Reported measurements

formula & method & band gap [eV] \\
\hline
GaN (P63mc, wurtzite, direct, 300 K) & experiment & 3.43 \\
AgCl (298 K) & experiment & 3.2 \\
ZnS (film, electrodeposited) & experiment & 3.75 \\
SiC (cubic) & experiment & 2.3 \\